The band gap of uranium dodecaboride (UB12) is 0 eV, as it is metallic.

The band gap of URh2Ge2 is 0 eV, as it is metallic.

What is the band gap of UIr2Si2? It has none, as it is a metal.

UIr3 is a metallic conductor, and has no band gap.